Experimental results

Cu3CS2 (chemical diffusion coefficient, for Cu, 250 to 450 K) was studied experimentally, and its activation energy of diffusion equals 0.15 eV.